Experimental results

In the laboratory, ZrSiO4 (at 589 nm, zircon, 293 K) shows a refractive index of 1.923.

In the laboratory, P (hexagonal, middle principal value) shows a refractive index of 2.72.

In the laboratory, LiNbO3 (at 1152.3 nm, grown from congruent melt, Li/Nb = 0.946, along c, 293 K) shows a refractive index of 2.1515.

In the laboratory, ZrO2 (film, orthorhombic, sputtered, annealed in air at 1073 K) shows a refractive index of 2.1.